Values from experiment

As measured, P (enthalpy of atomization) is found to have a cohesive energy of 315 kJ/mol.
Bi (atomisation enthalpy at 25 C, 298 K) was studied experimentally, and its cohesive energy equals 209.6 kJ/mol.
As measured, Tb (heat of atomisation) is found to have a cohesive energy of 389 kJ/mol.
Ru (enthalpy of atomization at 298 K, 298 K) was studied experimentally, and its cohesive energy equals 642.7 kJ/mol.